Measured properties

| compound | formation enthalpy [kcal/mol], measured |
|---|---|
| UO3 (amorphous, gummite, 298 K) | -289 |
| BeF2 (β, cristobalite, 298 K) | -245 |
| TbCl3(H2O)6 (298 K) | -683 |
| Cr3Si (cubic) | -34 |
| Ca3(PO4)2 (291 K) | -983 |
| BeSO4(BeO)4 (298 K) | -871 |
| K2Al2Si6O16 (high-temperature sanidine, 298 K) | -1890 |
| OsP2 (298 K) | -32 |
| Fe3O4 (298 K) | -271 |
| PbCO3 | -167 |
| RbOH (298 K) | -101 |
| Ho2O3 (298 K) | -450 |